{"formula": "CoSb2 (marcasite type)", "source": "measured", "unit cell": "c = 6.42 Å"}
{"formula": "PrFe10Mo2 (I4/mmm, ThMn12 type)", "source": "measured", "unit cell": "a = 8.63 Å, c = 4.81 Å"}
{"formula": "CsPb3Bi3Te8 (orthorhombic)", "source": "measured", "unit cell": "a = 6.37 Å, b = 37.73 Å, c = 4.44 Å"}
{"formula": "Ho (P63/mmc, hcp, 293 K)", "source": "measured", "unit cell": "a = 3.58 Å"}
{"formula": "XeF4 (monoclinic)", "source": "measured", "unit cell": "a = 5.05 Å, b = 5.92 Å, c = 5.77 Å"}
{"formula": "Nd(Nd0.03Fe0.70Mo0.27)12", "source": "measured", "unit cell": "a = 8.63 Å, c = 4.82 Å"}
{"formula": "RhBiTe (pyrite-type derivative, 298 K)", "source": "measured", "unit cell": "a = 6.5 Å"}
{"formula": "SmMgAl11O19 (P63/mmc, powder, magnetoplumbite)", "source": "measured", "unit cell": "a = 5.58 Å, c = 21.85 Å"}
{"formula": "Li8TeN2 (I41md, tetragonal)", "source": "measured", "unit cell": "a = 7.06 Å, c = 9.97 Å"}
{"formula": "PtS (P42/mmc, cooperite)", "source": "measured", "unit cell": "a = 3.47 Å, c = 6.1 Å"}
{"formula": "ZnMn2O4 (tetragonally distorted spinel, pseudo-cubic spinel cell)", "source": "measured", "unit cell": "a = 8.09 Å, c = 9.25 Å"}
{"formula": "Nb4Fe2N (η nitride, Nb-rich limit of homogeneity range)", "source": "measured", "unit cell": "a = 11.42 Å"}
{"formula": "Tl2BaSrCaCu2O8", "source": "measured", "unit cell": "a = 3.82 Å, c = 28.85 Å"}
{"formula": "Al(NO3)3(H2O)9", "source": "measured", "unit cell": "a = 10.86 Å, b = 9.59 Å, c = 13.83 Å"}
{"formula": "Ni2Al3 (P-3m1, D5_13)", "source": "measured", "unit cell": "a = 4.03 Å, c = 4.89 Å"}
{"formula": "Zr(Cr0.4Fe0.6)2 (P63/mmc, powder, C14, as-cast)", "source": "measured", "unit cell": "a = 5.02 Å, c = 8.22 Å"}